Laboratory data

In the laboratory, H3NBH3 (tetragonal (high-temperature), 295 K) shows a unit cell of a = 5.24 Å, c = 5.028 Å.
In the laboratory, NaAlSi0.554Ge0.446 (P4/nmm, anti-PbFCl type) shows a unit cell of a = 4.14 Å, c = 7.387 Å.